Measured properties

| composition | refractive index, experimental |
|---|---|
| Mg2(UO2)(CO3)3(H2O)18 (at 589 nm, bayleyite, least principal value) | 1.453 |
| Ba2NaNb5O15 (point group mm2, along a) | 2.322 |
| KSiAlO4 (at 589 nm, middle principal value) | 1.536 |
| CdS (at 1500 nm, in the basal plane, 293 K) | 2.296 |
| AgGaS2 (at 1500 nm, along c, 293 K) | 2.3745 |
| MgAl2O4 (Fd-3m, at 589 nm, spinel, natural spinel) | 1.718 |
| Gd2(MoO4)3 (at 546 nm, β, along b) | 1.8518 |
| ZnO (at 633 nm, along c) | 2.006 |
| BaBe(PO4)F (I41/amd, at 589 nm, babefphite, along c) | 1.632 |
| Be3Al2(SiO3)6 (at 589.298 nm, beryl, in the basal plane) | 1.5841 |
| CaAl2O4 (at 589 nm, least principal value) | 1.643 |
| SiO2 (amorphous, film, LPCVD from TEOS + O2 at 700 C) | 1.46 |